Values from experiment

compound & method & hole mobility [cm²/(V s)] \\
\hline
CdTe (F-43m, zincblende, high purity, 300 K) & experiment & 100 \\
CuCrO2 (film, p-type, combustion-processed at 180 C) & experiment & 0.23 \\
Si (bulk) & experiment & 450 \\
SiC (P63mc, 4.4e+14 carriers per cm³, 6H, p-type, boron-doped, before irradiation, 298 K) & experiment & 44 \\
Ge (highest experimental value, Hall, 300 K) & experiment & 2300 \\
InAs (F-43m, cubic ZnS, heavy holes, 300 K) & experiment & 450 \\
GaAs0.79Sb0.21 (film, 2.9e+17 carriers per cm³, vapour-grown epitaxial single crystal, 300 K) & experiment & 45 \\
Ga2O3 (film, 2.9e+15 carriers per cm³, β, N-doped p-type, on sapphire, 298 K) & experiment & 41 \\
PtSb2 (Pa-3, pyrite, Hall, 300 K) & experiment & 830 \\
Si (amorphous, 298 K) & experiment & 0.005 \\
GaN (film, 3.5e+18 carriers per cm³, p-type, Mg-doped, MBE on sapphire, Hall) & experiment & 2.1 \\
GaP (300 K) & experiment & 100 \\
Ge0.84Mn0.1Sb0.06Te (9.1e+20 carriers per cm³, p-type, nominal composition, 298 K) & experiment & 8.4 \\
Si (film, LPE from Cu-Al melt, Al-doped, resistivity 0.05 ohm cm) & experiment & 100 \\
GaAs (film, 1.3e+11 carriers per cm³, p-type, N-doped epitaxial layer, NH3 added in growth) & experiment & 280 \\
Pb0.8Sn0.2Te (5.8e+19 carriers per cm³, p-type, 1.9e-3 at.% Ag, Hall, 300 K) & experiment & 142 \\
CdTe (F-43m, zincblende, unintentionally doped) & experiment & 80 \\
GaAs (film, 3e+17 carriers per cm³, p-type, MOCVD, V/III 10, 300 K) & experiment & 110 \\
Si (lightly doped, 300 K) & experiment & 480 \\
PbS (Fm-3m, halite, 298 K) & experiment & 600 \\
Si (3e+16 carriers per cm³, p-type, Ga-doped, Hall) & experiment & 297 \\
InAs (light holes, 300 K) & experiment & 8000 \\
Ge (highest experimental value, Hall, 77 K) & experiment & 40000 \\
FeS2 (Pa-3, pyrite, p-type, Hall) & experiment & 2 \\
SnSe (layered orthorhombic, undoped p-type, approximate, along b, 298 K) & experiment & 250 \\
GaN (film, 8.1e+17 carriers per cm³, p-type, Mg-doped, MBE-grown, before annealing, Hall, 300 K) & experiment & 2 \\
CoSb3 (1e+19 carriers per cm³, skutterudite, p-type, undoped, Hall, 298 K) & experiment & 1430 \\
Si (film, 4.9e+15 carriers per cm³, p-type, B-doped, epitaxial on Si(100), e-beam evaporated at 1000 C, high dislocation density, Hall, 298 K) & experiment & 253 \\
Zn & experiment & 7 \\
GaN (film, 2e+18 carriers per cm³, p-type, Mg-doped, 300 K) & experiment & 2.2 \\
Si (1.1e+16 carriers per cm³, majority carriers, p-type Czochralski, compensated with B and P) & experiment & 320 \\
PbI2 (along c, drift, 298 K) & experiment & 2 \\